formula & method & density [g/cm³] \\
\hline
Ba(OH)2 (293 K) & experiment & 4.495 \\
La (α, dhcp, 293 K) & experiment & 6.17 \\
Cr2Se3 (C2/m, M (monoclinic, I2/m)) & experiment & 5.84 \\
PdSi (Pnma, MnP type) & experiment & 7.76 \\
Al2O3 (R-3c, corundum, natural gem, 298 K) & experiment & 4 \\
SiO2 (high quartz (hexagonal; α-quartz in source), high-temperature form, stable 573-870 C) & experiment & 2.53 \\
Si (approximate) & experiment & 2.34 \\
Fe2O3 (powder, gamma, inverse spinel) & experiment & 4.98 \\